Laboratory data

compound	unit cell (measured)
Ag3Al (cubic)	a = 6.934 Å
La0.6Sr0.4FeO3 (film, tetragonal perovskite, 100 nm epitaxial film strained on SrTiO3 (001))	a = 3.905 Å, c = 3.9 Å
ZrSiO4 (I41/amd, powder, zircon, natural, slightly radiation-damaged, R300 size fraction)	a = 6.608 Å, c = 6.012 Å
NdAuPb (P63/mmc, powder, CaIn2 type)	a = 4.764 Å, c = 7.628 Å